The band gap is 3.0 eV for LiBi₄Nb₃O₁₄ and 5.7 eV for Gd₃Ga₅O₁₂.